Measurements on PdS (Pd 3d5/2, referenced to Pd metal at 335.5 eV, for Pd) yield a core-level binding energy of 336.6 eV.
Measurements on Gd2O3 (5s, for Gd) yield a core-level binding energy of 36 eV.